Laboratory data

TbAl2 (Fd-3m, C15) by measurement -> saturation moment per atom 2.7 μB
Y2Fe14B by measurement -> saturation moment per atom 1.79 μB